As measured, PrAs (Fm-3m, NaCl type (B1), for Pr-As) is found to have a bond length of 3.009 Å.
As measured, K2MoOF5(H2O) (terminal oxygen, for Mo-O) is found to have a bond length of 1.66 Å.
MnSO4 (Cmcm, α, shorter of two S-O distances, for S-O) was studied experimentally, and its bond length equals 1.45 Å.
C (graphite, within layer, for C-C, in the basal plane) was studied experimentally, and its bond length equals 1.42 Å.
KPbBr3(H2O) (Cmc21, for K-O) was studied experimentally, and its bond length equals 2.79 Å.
As measured, PdSb2 (for Pd-Sb) is found to have a bond length of 2.67 Å.
As measured, KMnF3 (mean metal-anion distance, for Mn-F) is found to have a bond length of 2.093 Å.
Ce (P63/mmc, hcp, for Ce-Ce) was studied experimentally, and its bond length equals 3.65 Å.
Nb3S4 (within zigzag metal chains, for Nb-Nb) was studied experimentally, and its bond length equals 2.88 Å.
HgS (fourfold-coordinated form, for Hg-S) was studied experimentally, and its bond length equals 2.53 Å.
Te (metallic Te (chains), for Te-Te) was studied experimentally, and its bond length equals 2.835 Å.
MnF2 (Pbcn, powder, MnF2 IV, α-PbO2 type, shortest of three pairs in octahedron, for Mn-F) was studied experimentally, and its bond length equals 2.07 Å.